Reported measurements

composition & method & Pockels coefficient [pm/V] \\
\hline
LiNbO3 (at 633 nm, r22, unclamped, absolute value, congruent, 2.5 mol% ZrO2, 298 K) & experiment & 6 \\